| compound | Debye temperature [K], experimental |
|---|---|
| Ti (P63/mmc, α, calorimetric) | 420 |
| KBr (Fm-3m, NaCl structure, near 0 K, elastic, 0 K) | 172 |
| Mn (cubic) | 400 |
| Ba8Zn2.1Ge41.5 (clathrate) | 210 |
| CsBr (cubic) | 145 |
| Nb2SnC (211 MAX phase, calorimetric) | 324 |
| Pb (from integration over measured phonon spectrum) | 93 |
| RbCl (low-temperature T^3 limit, calorimetric) | 165 |
| CsOs2O6 (β-pyrochlore) | 232 |
| Y2O2SO4 (powder, common value for Y, La and Eu compounds, +/-50 K, calorimetric) | 360 |
| Ru (low-temperature limit, approximate) | 600 |
| Pt (Fm-3m, fcc) | 233 |